Task: give the experimental result for SrB6 (cubic).
Answer: Knoop hardness 2900 kgf/mm²

Q: What Knoop hardness has been measured for Ge (300 K)?
A: 780 kgf/mm².

Q: What Knoop hardness has been measured for B4C (typical value)?
A: 2800 kgf/mm².

Task: give the experimental result for BaTiO3.
Answer: Knoop hardness 200 kgf/mm²

Q: What Knoop hardness has been measured for MgO(Al2O3)3.5 (1000 g load)?
A: 1140 kgf/mm².

Task: give the experimental result for MgO (0.6 kg load).
Answer: Knoop hardness 692 kgf/mm²

Task: give the experimental result for Al2O3 (alpha, 100 g load, abrasive grain, random crystal orientation, 298 K).
Answer: Knoop hardness 2050 kgf/mm²

Q: What Knoop hardness has been measured for SiC (ceramic, alpha, sintered, >98 wt% SiC, bulk density 3.14-3.18 g/cm3, 298 K)?
A: 2800 kgf/mm².

Task: give the experimental result for C (Fd-3m, (111) face, diamond, natural diamond).
Answer: Knoop hardness 9000 kgf/mm²

Q: What Knoop hardness has been measured for LaB6?
A: 2530 kgf/mm².

Task: give the experimental result for BN (cubic, HK 0.1, approximate).
Answer: Knoop hardness 4700 kgf/mm²

Task: give the experimental result for B4C (approximate value).
Answer: Knoop hardness 3500 kgf/mm²

Q: What Knoop hardness has been measured for SiO2 (amorphous, Type I, electrically fused quartz)?
A: 570 kgf/mm².

Task: give the experimental result for Al2SiO4F2 (topaz, average over a range of values).
Answer: Knoop hardness 1440 kgf/mm²

Q: What Knoop hardness has been measured for TaB2 (hexagonal)?
A: 2600 kgf/mm².

Task: give the experimental result for TiB2 (hexagonal, 1 N load, sintered, indicative value).
Answer: Knoop hardness 2600 kgf/mm²